Laboratory data

Experiment gives Co2HfSn (at 4.2 or 5 K) a saturation moment per atom of 0.39 μB.